composition	refractive index (measured)
ZnS (at 589 nm, pigment)	2.4